- CdTe (direct, rounded): band gap (lab-measured) 1.6 eV